The forbidden gap of Y₂O₂S is 4.7 eV.

YZn is metallic, so its forbidden gap is 0 eV.